Zn3GaInS6 possesses a gap of 3.26 eV. The valence and conduction bands of BaGa2SiSe6 are separated by 2.88 eV.